Reported measurements

composition & method & elastic constant C12 [GPa] \\
\hline
Y (75 K) & experiment & 29.3 \\
Ru (P63/mmc, hcp, adiabatic, 298 K) & experiment & 187.8 \\
PbMoO4 (I41/a, wulfenite, 298 K) & experiment & 63 \\
NaF (Fm-3m, villiaumite, 298 K) & experiment & 24.3 \\
MgSiO3 (ilmenite) & experiment & 168 \\
LiCl (Fm-3m, rock-salt, 298 K) & experiment & 22.8 \\
Ti (P63/mmc, hcp, 298 K) & experiment & 92 \\
KBr (adiabatic) & experiment & 5.8 \\
CaMoO4 & experiment & 68.61 \\
Pd (300 K) & experiment & 176.04 \\
InSb (F-43m, zincblende, 298 K) & experiment & 37.35 \\
Mo (adiabatic, 298 K) & experiment & 172 \\
KBr (Fm-3m, NaCl type, 298 K) & experiment & 4.9 \\
Zn (hexagonal, 298 K) & experiment & 32.3 \\
H2O (ice (hexagonal)) & experiment & 7 \\
CsGa(SO4)2(H2O)12 (alum) & experiment & 15.33 \\
GaAs (cubic) & experiment & 53.8 \\
Mo (293 K) & experiment & 172 \\
FeS2 (Pa-3, pyrite, 298 K) & experiment & 30.8 \\
CaF2 (fluorite, 298 K) & experiment & 44.8 \\
Pb0.9765Tl0.0235 (77 K) & experiment & 44.61 \\
CaSO4(H2O)2 (gypsum, 298 K) & experiment & 38 \\
Ir (adiabatic, 298 K) & experiment & 260 \\
Al2SiO4F2 (topaz, 298 K) & experiment & 126 \\
FeS2 (Pa-3, pyrite) & experiment & 32 \\
Cu (298 K) & experiment & 119.9 \\
MgO (298 K) & experiment & 95.4 \\
SiO2 (alpha quartz) & experiment & 6.99 \\
Cu & experiment & 129 \\
GaSb (cubic) & experiment & 40.3 \\
Li (Im-3m, bcc, 298 K) & experiment & 11.44 \\
CsFe(SO4)2(H2O)12 (alum) & experiment & 14.84 \\